Experimental results

LaN (for La-N) | lab-measured | bond length 2.6 Å
Cu(NO3)2 (O at 2.0 A from Cu, for N-O) | lab-measured | bond length 1.3 Å
K2S (antifluorite, for K-S) | lab-measured | bond length 3.2 Å
GaAs (F-43m, zincblende, for Ga-As) | lab-measured | bond length 2.4 Å
Hg0.85S0.15Ba2CuO4.3 (P4/mmm, powder, Hg-1201 type, nominal x=0.15, as prepared, extra interstitial oxygen not counted in formula; SO4 refined as rigid regular tetrahedron, for S-O) | lab-measured | bond length 1.6 Å
KCr3O8 (C2/m, Cr(VI)-O tetrahedral, average, for Cr-O) | lab-measured | bond length 1.6 Å
BaAl2Si2O8 (low-hexagonal (pseudo-hexagonal, orthorhombic cell), averaged hexagonal pseudo-cell structure, for Ba-O, 298 K) | lab-measured | bond length 2.9 Å
Lu3Fe5O12 (Ia-3d, garnet, dodecahedral site, shorter of two distances, for Lu-O) | lab-measured | bond length 2.3 Å
K2OsNCl5 (bond trans to another halogen, for Os-Cl) | lab-measured | bond length 2.4 Å
K2GeF6 (hexagonal, shortest K-F, six of twelve neighbours, for K-F) | lab-measured | bond length 2.8 Å
Ag (Fm-3m, fcc, for Ag-Ag, 293 K) | lab-measured | bond length 2.9 Å
K2Pt(CN)4Br0.3(H2O)3 (for Pt-Pt) | lab-measured | bond length 2.9 Å
Th3Pd5 (P-62m, Th3Pd5 type, for Pd-Pd) | lab-measured | bond length 2.7 Å
SiC (P63mc, 6H, for Si-C) | lab-measured | bond length 1.9 Å
Ca (α, fcc, for Ca-Ca, 293 K) | lab-measured | bond length 3.9 Å
Th (β, bcc, for Th-Th, 1723 K) | lab-measured | bond length 3.6 Å
PtBi (NiAs type, for Pt-Bi) | lab-measured | bond length 2.8 Å
Tl2Ba2CuO6 (Cmce, powder, orthorhombic Tl-2201, for Tl-O, 298 K) | lab-measured | bond length 2 Å
(Xe2F11)2NiF6 (average equatorial bond, for Xe-F) | lab-measured | bond length 1.9 Å
XeO3 (solid, one of three inequivalent bonds, for Xe-O) | lab-measured | bond length 1.7 Å
MnF2 (rutile type, the other two bonds of the octahedron, for Mn-F) | lab-measured | bond length 2.1 Å
Y3Al5O12 (8-coordinate Y, 4 shorter bonds, for Y-O) | lab-measured | bond length 2.3 Å
Te (trigonal, within chain, for Te-Te) | lab-measured | bond length 2.8 Å
Ga2O3 (R-3c, corundum, mean M-O distance, six-coordinate metal, for Ga-O) | lab-measured | bond length 2 Å
AlPd (R-3, rhombohedral, shortest of several distances, for Al-Pd, 298 K) | lab-measured | bond length 2.6 Å
Ca2Al2SiO7 (gehlenite, tetrahedral Al site, four equal bonds, for Al-O) | lab-measured | bond length 1.8 Å
BaTaS3 (BaNiO3 type, metal-metal distance along face-sharing chain, for Ta-Ta) | lab-measured | bond length 2.9 Å
Li2Te (antifluorite, for Li-Te) | lab-measured | bond length 2.8 Å
Mn3Cu0.85Ge0.15N (antiperovskite, approximate PDF peak position, for Mn-N, 300 K) | lab-measured | bond length 1.9 Å
CsNH2 (Pm-3m, β, for Cs-N) | lab-measured | bond length 3.5 Å
Mg2SiO4 (Pnma, forsterite, Mg2-O3', two longer bonds, for Mg-O) | lab-measured | bond length 2.2 Å
YCl3 (C2/m, for Y-Cl) | lab-measured | bond length 2.6 Å